Laboratory data

formula & method & density [g/cm³] \\
\hline
LiNiO2 (R-3m, layered rhombohedral) & experiment & 4.8 \\